Reported measurements

In the laboratory, UO2 (at 34100 nm, reststrahlen peak maximum, 298 K) shows a reflectance of 94 %.
In the laboratory, Ni11As8 (at 650 nm, maucherite) shows a reflectance of 54.2 %.
According to lab measurements, Pb4(CO3)Cl6(H2O) (at 546 nm, barstowite, polished section, lower of two anisotropic values) has a reflectance of 12.9 %.
In the laboratory, Fe3O4 (Fd-3m, at 589 nm, magnetite) shows a reflectance of 20.3 %.
According to lab measurements, Cu2Sb (P4/nmm, at 700 nm, cuprostibite, R2 of anisotropic polished section, natural mineral) has a reflectance of 57.6 %.
In the laboratory, CuAsS (Pna21, at 400 nm, lautite, R1, lower polarised reflectance) shows a reflectance of 36 %.
In the laboratory, Cu (at 250 nm) shows a reflectance of 37 %.
According to lab measurements, NiAs (P63/mmc, niccolite, red light, in the basal plane) has a reflectance of 59.5 %.
In the laboratory, Co0.52Al0.48 (Pm-3m, at 600 nm, CsCl structure, polished and annealed, hemispherical collection, 298 K) shows a reflectance of 48.5 %.
According to lab measurements, Mo (at 193.7 nm) has a reflectance of 64.1 %.
In the laboratory, HgS (at 640 nm, cinnabar, R1, lower of two polarisations) shows a reflectance of 26.9 %.
According to lab measurements, Sb2S3 (at 589 nm, stibnite, middle principal value) has a reflectance of 39.6 %.